Values from experiment

In the laboratory, Tl2SiF6 (Fm-3m, K2PtCl6 type (J1_1)) shows a unit cell of a = 8.6 Å.